## Ca4GdO(BO3)3 (Cm, shortest, Ca(1)-O(4), for Ca-O)
Lab-measured results
bond length: 2.32 Å

## (NH4)2Re2Cl8(H2O)2 (for Re-Re)
Lab-measured results
bond length: 2.234 Å

## RbH3(SeO3)2 (P212121, I, Se(2)-O(6) bond, for Se-O, 298 K)
Lab-measured results
bond length: 1.737 Å

## ZrAl2 (P63/mmc, C14, MgZn2 type Laves phase, for Al-Al)
Lab-measured results
bond length: 2.64 Å

## Li14Be5B(BO3)9 (average in BeO4 groups, for Be-O)
Lab-measured results
bond length: 1.62 Å

## FeCl2(H2O)4 (for Fe-O)
Lab-measured results
bond length: 2.09 Å

## KTeF5 (apical, shortest Te-F, for Te-F)
Lab-measured results
bond length: 1.85 Å

## AgF (six-coordinate structure, for Ag-F)
Lab-measured results
bond length: 2.46 Å

## K2Mn(NH2)4 (P21/c, for Mn-N)
Lab-measured results
bond length: 2.12 Å

## La1.85Sr0.15CuO4 (I4/mmm, tetragonal K2NiF4 type, four short planar bonds, for Cu-O)
Lab-measured results
bond length: 1.9 Å

## (ICl2)(SbF6) (average within the cation, for I-Cl)
Lab-measured results
bond length: 2.268 Å

## KCrF3 (axial, shorter than equatorial, for Cr-F)
Lab-measured results
bond length: 2 Å

## KCaAl2F9 (mean, 6-coordinate Ca2 site, for Ca-F)
Lab-measured results
bond length: 2.292 Å

## BaAl2Si2O8 (celsian, mean of four bonds, tetrahedral Al site 0000, for Al-O)
Lab-measured results
bond length: 1.712 Å

## LiNdP4O12 (C2/c, shortest of four distinct Nd-O distances, for Nd-O)
Lab-measured results
bond length: 2.38 Å

## Si2N2O (middle of three distinct Si-N bonds, for Si-N)
Lab-measured results
bond length: 1.716 Å